{"formula": "Ag (clean surface, approximate value, 1145 to 1220 K)", "source": "measured", "mean surface energy [J/m²]": 1.15}
{"formula": "FeOOH (lepidocrocite (γ), surface enthalpy, unhydrated surface)", "source": "measured", "mean surface energy [J/m²]": 0.62}
{"formula": "TaC (1423 K)", "source": "measured", "mean surface energy [J/m²]": 2.69}
{"formula": "Cu (solid-vapour, near melting point)", "source": "measured", "mean surface energy [J/m²]": 1.65}